ZnS (depends on firing atmosphere, for S) was studied experimentally, and its activation energy of diffusion equals 3.15 eV.
InAs (F-43m, zincblende, for Au) was studied experimentally, and its activation energy of diffusion equals 0.65 eV.
As measured, Ag (for Ag) is found to have an activation energy of diffusion of 1.9384 eV.
As measured, ZnO (substitutional Ag, ion-implanted, effective migration energy, for Ag) is found to have an activation energy of diffusion of 1.11 eV.
Si (diamond, interstitial oxygen, for O) was studied experimentally, and its activation energy of diffusion equals 2.53 eV.
As measured, Si (for K) is found to have an activation energy of diffusion of 0.76 eV.
As measured, NbC (for C, 1973 to 2473 K) is found to have an activation energy of diffusion of 3.2176 eV.
InSb (for Sb, 748 to 790 K) was studied experimentally, and its activation energy of diffusion equals 4.3 eV.
Pb (for Sn) was studied experimentally, and its activation energy of diffusion equals 1.04 eV.
As measured, Nb (dilute, for Co, 1823 to 2273 K) is found to have an activation energy of diffusion of 3.06 eV.
AgBr (for Ag, 618 to 683 K) was studied experimentally, and its activation energy of diffusion equals 1.1 eV.
As measured, Ag2S (α, for Se) is found to have an activation energy of diffusion of 0.86902 eV.
SiC (for C) was studied experimentally, and its activation energy of diffusion equals 7.41 eV.
Ge (interstitial, for Cu, 773 K) was studied experimentally, and its activation energy of diffusion equals 0.33 eV.
As measured, InSb (for Te) is found to have an activation energy of diffusion of 0.6 eV.
As measured, Ge (for B, 873 to 1123 K) is found to have an activation energy of diffusion of 4.6 eV.
As measured, AgI (α, for Cu) is found to have an activation energy of diffusion of 0.09757 eV.
As measured, Pb (starting concentration 2 at% Sn, for Sn, 518 to 573 K) is found to have an activation energy of diffusion of 1.0321 eV.
InAs (for As, 1013 to 1173 K) was studied experimentally, and its activation energy of diffusion equals 4.5 eV.
V (bcc, V-48 tracer, fit to data above 1600 C, for V) was studied experimentally, and its activation energy of diffusion equals 3.9678 eV.
Fe0.907O (Fm-3m, wüstite, NaCl type, constant composition, migration enthalpy only, for Fe) was studied experimentally, and its activation energy of diffusion equals 1.3 eV.
As measured, NaCl (Fm-3m, NaCl type, for Cl, 793 to 1013 K) is found to have an activation energy of diffusion of 2.12 eV.
Fe (γ, for Fe) was studied experimentally, and its activation energy of diffusion equals 2.82 eV.
As measured, AgCl (for Cl, 573 to 673 K) is found to have an activation energy of diffusion of 1.61 eV.
As measured, GaSb (component labelled I, for Fe, 773 to 923 K) is found to have an activation energy of diffusion of 1.9 eV.
As measured, Si (for B, 1323 to 1623 K) is found to have an activation energy of diffusion of 3.69 eV.
As measured, Tl (P63/mmc, hcp, for Tl, along c) is found to have an activation energy of diffusion of 0.997 eV.
As measured, LiNaSO4 (bcc, for K) is found to have an activation energy of diffusion of 0.9 eV.
As measured, Cu (simultaneous fit to several data sets, for Cu) is found to have an activation energy of diffusion of 2.12 eV.
Si (for B, 1173 to 1473 K) was studied experimentally, and its activation energy of diffusion equals 3.6 eV.
As measured, Ni (polycrystal, within the grain (volume diffusion), for Ni) is found to have an activation energy of diffusion of 2.8534 eV.
Ge (combined data cover 730-930 C, for Ge) was studied experimentally, and its activation energy of diffusion equals 3.15 eV.